{"formula": "Cs3Cr2Cl9 (mean, 12-coordinated Cs site I, for Cs-Cl)", "source": "measured", "bond length [Å]": 3.66}
{"formula": "O(HgI)2(HgOH)ClO4 (central oxonium O to Hg of HgOH, for Hg-O)", "source": "measured", "bond length [Å]": 1.99}
{"formula": "Cs2CuBr4 (for Cu-Br)", "source": "measured", "bond length [Å]": 2.39}
{"formula": "Li13Si4 (Pbam, for Si-Si)", "source": "measured", "bond length [Å]": 2.38}
{"formula": "UO2F2 (for U-F)", "source": "measured", "bond length [Å]": 2.43}
{"formula": "Tl2Ba2CuO6.044 (Tl-2201, tetragonal, sample with Tc 58 K, for Tl-O)", "source": "measured", "bond length [Å]": 1.983}
{"formula": "NiTa2Se7 (C2/m, for Se-Se, 123 K)", "source": "measured", "bond length [Å]": 2.549}
{"formula": "La2CuO4 (orthorhombic, four short bonds of elongated octahedron, for Cu-O)", "source": "measured", "bond length [Å]": 1.907}
{"formula": "Cu (for Cu-Cu)", "source": "measured", "bond length [Å]": 2.54}
{"formula": "ZrO2 (average, coordination number 8, for Zr-O)", "source": "measured", "bond length [Å]": 2.21}
{"formula": "Mg2P4O12 (C2/c, mean M-O distance, second of two six-coordinated cation sites, for Mg-O)", "source": "measured", "bond length [Å]": 2.09}
{"formula": "Ce (P63/mmc, hexagonal closest packed (A3), shorter of two near-neighbour distances, for Ce-Ce)", "source": "measured", "bond length [Å]": 3.63}
{"formula": "NaCa2Si3O8(OH) (pectolite, average over silicate tetrahedra, refined structure, for Si-O)", "source": "measured", "bond length [Å]": 1.63}
{"formula": "Hg2(AsF6)2(SO2) (within Hg2 2+ cation, unpublished data, for Hg-Hg)", "source": "measured", "bond length [Å]": 2.45}
{"formula": "CoHg(SCN)4 (for C-S)", "source": "measured", "bond length [Å]": 1.638}
{"formula": "HgO (orthorhombic, for Hg-O)", "source": "measured", "bond length [Å]": 2.01}
{"formula": "SiO2 (amorphous, silica glass, for Si-O)", "source": "measured", "bond length [Å]": 1.62}
{"formula": "As2O3 (monoclinic, for As-O)", "source": "measured", "bond length [Å]": 1.8}
{"formula": "GdB6 (Pm-3m, CaB6 type, for Gd-B)", "source": "measured", "bond length [Å]": 3.032}
{"formula": "RbCl (solid compared with melt, probably near melting point, for Rb-Cl)", "source": "measured", "bond length [Å]": 3.41}
{"formula": "Si (Fd-3m, diamond structure, normal conditions, from measured lattice constant, for Si-Si)", "source": "measured", "bond length [Å]": 2.352}
{"formula": "Sc3NiC4 (for C-C)", "source": "measured", "bond length [Å]": 1.4561}
{"formula": "PBr7 (longer bond of Br3- anion in PBr4+ Br3-, for Br-Br)", "source": "measured", "bond length [Å]": 2.91}
{"formula": "NbTe4 (P4cc, average unmodulated substructure, for Nb-Te)", "source": "measured", "bond length [Å]": 2.902}